Laboratory data

compound, source, nanoindentation hardness [GPa]
"Si3N4 (ceramic, commercial grade NC 132)", measured, 22